Reported measurements

Task: give the experimental result for Sn.
Answer: thermal conductivity 62.81 W/(m K)

Q: What thermal conductivity has been measured for Zr (293 to 323 K)?
A: 20.93 W/(m K).

Q: What thermal conductivity has been measured for Al2O3 (R-3c, sapphire, along 60° to c, 373 K)?
A: 25.12 W/(m K).

Task: give the experimental result for Zn (673 K).
Answer: thermal conductivity 93 W/(m K)